Cu2O (acceptor, ionisation enthalpy, for Cu vacancy) | measured | defect level above the valence band 63 kJ/mol